compound & method & optical gap [eV] \\
\hline
Sn1.11S (Pnma, film, herzenbergite, direct Tauc plot, made at 300 C, optical absorption) & experiment & 1.49 \\
NiO (film, passive film) & experiment & 3.43 \\
Sb2S3 (film, direct, crystalline after heating) & experiment & 1.7 \\
GaAs (approximate value, 298 K) & experiment & 1.4 \\